{"formula": "GeSe0.825Te0.175 (cubic, 859 K)", "source": "lab-measured", "unit cell": "a = 5.786 Å"}
{"formula": "V3O7", "source": "lab-measured", "unit cell": "a = 21.97 Å, b = 3.67 Å, c = 18.33 Å"}
{"formula": "V2O5 (orthorhombic)", "source": "lab-measured", "unit cell": "a = 11.51 Å, b = 4.37 Å, c = 3.56 Å"}
{"formula": "BeF2 (C8, quartz type)", "source": "lab-measured", "unit cell": "a = 4.72 Å, c = 5.18 Å"}